Reported measurements

By experiment, one obtains for Cr3C2 (Pnma, orthorhombic D5_10 type, 298 to 393 K) a linear thermal expansion coefficient of 8.8 10⁻⁶/K.